Experiments find that W (Im-3m, bcc, atomization enthalpy at 298 K, 298 K) has a cohesive energy of 200 kcal/mol.
Experiment gives Tl (enthalpy of atomization at 298.15 K, 298 K) a cohesive energy of 43 kcal/mol.